- HfC (Fm-3m, NaCl type): microindentation hardness (measured) 2700 kgf/mm²